Measured properties

As measured, Ni (298 K) is found to have a standard entropy of 7.2 cal/(mol K).
As measured, CaAl2SiO6 (calcium-aluminium pyroxene, 298 K) is found to have a standard entropy of 34.6 cal/(mol K).
Mo (298 K) was studied experimentally, and its standard entropy equals 6.8 cal/(mol K).
SrTiO3 (298 K) was studied experimentally, and its standard entropy equals 25.9 cal/(mol K).
KF (NaCl type, 298 K) was studied experimentally, and its standard entropy equals 15.9 cal/(mol K).
CuSO4(H2O)5 (298 K) was studied experimentally, and its standard entropy equals 73 cal/(mol K).
CaSO4(H2O)0.5 (α (macro), 298 K) was studied experimentally, and its standard entropy equals 31.2 cal/(mol K).
Se (gray, hexagonal (I)) was studied experimentally, and its standard entropy equals 10 cal/(mol K).
As measured, UICl3 (298 K) is found to have a standard entropy of 53.1 cal/(mol K).
As measured, Ir (298 K) is found to have a standard entropy of 8.5 cal/(mol K).
NaAlSi2O6 (dehydrated analcime, 298 K) was studied experimentally, and its standard entropy equals 41.9 cal/(mol K).
Ho (P63/mmc, hcp) was studied experimentally, and its standard entropy equals 17.77 cal/(mol K).
BP (cubic, 298 K) was studied experimentally, and its standard entropy equals 6.4 cal/(mol K).
Al2Si4O10(OH)2 (pyrophyllite, 298 K) was studied experimentally, and its standard entropy equals 57.2 cal/(mol K).
As measured, AgP3 (298 K) is found to have a standard entropy of 25.2 cal/(mol K).
U3O7 (β, tetragonal, 298 K) was studied experimentally, and its standard entropy equals 59.88 cal/(mol K).
As measured, U2N3 (298 K) is found to have a standard entropy of 30.8 cal/(mol K).
As measured, RbClO4 (298 K) is found to have a standard entropy of 39.2 cal/(mol K).
As measured, CdSO4 is found to have a standard entropy of 31 cal/(mol K).
AuSn2 (298.15 K) was studied experimentally, and its standard entropy equals 32.4 cal/(mol K).
K (298 K) was studied experimentally, and its standard entropy equals 15.48 cal/(mol K).
CrCl3 (298 K) was studied experimentally, and its standard entropy equals 29.39 cal/(mol K).
As measured, Mg(ClO4)2(H2O)6 (298 K) is found to have a standard entropy of 124.5 cal/(mol K).
BeF2 (298 K) was studied experimentally, and its standard entropy equals 12.8 cal/(mol K).
As measured, Ag2Te (SOL-A (low-temperature), 298 K) is found to have a standard entropy of 36.7 cal/(mol K).
PbO (yellow, 298 K) was studied experimentally, and its standard entropy equals 16.6 cal/(mol K).
As measured, As2O5(H2O)4 (298 K) is found to have a standard entropy of 62.6 cal/(mol K).
SbI3 (298 K) was studied experimentally, and its standard entropy equals 51.5 cal/(mol K).
PrO1.83 (298 K) was studied experimentally, and its standard entropy equals 19.1 cal/(mol K).
As measured, Fe3C (Pnma, cementite, 298 K) is found to have a standard entropy of 25.7 cal/(mol K).
As measured, KAl(SO4)2 (298 K) is found to have a standard entropy of 48.9 cal/(mol K).
As measured, VN (S298 - S0, without zero-point entropy, 298 K) is found to have a standard entropy of 8.91 cal/(mol K).